Measured properties

Measurements on MgF2 (at 590 nm, along c) yield a refractive index of 1.4.

Measurements on SnO2 (at 589 nm, tetragonal, in the basal plane) yield a refractive index of 2.

Measurements on LiAlSi4O10 (at 589 nm, petalite, least principal value) yield a refractive index of 1.5.

Measurements on SrTe (at 589 nm, cubic) yield a refractive index of 2.4.

Measurements on Mn3B7O13Cl (at 589 nm, chambersite, middle principal value) yield a refractive index of 1.7.

Measurements on TeO2 (amorphous, at 1000 nm) yield a refractive index of 2.1.

By experiment, one obtains for CaF2 (ceramic, at 260 nm, 293 K) a refractive index of 1.5.

By experiment, one obtains for TeO2 (P41212, at 404.7 nm, paratellurite, along c) a refractive index of 2.6.

Measurements on Be3Al2Si6O18 (at 589 nm, beryl, natural emerald, Gachala, Colombia, in the basal plane) yield a refractive index of 1.6.

By experiment, one obtains for SiO2 (amorphous, at 1550 nm, fused silica) a refractive index of 1.4.

Measurements on Na3PO4(H2O)7 (at 589 nm, middle principal value) yield a refractive index of 1.5.

Measurements on GdCl3(H2O)6 (at 589.3 nm, monoclinic, greatest principal value) yield a refractive index of 1.6.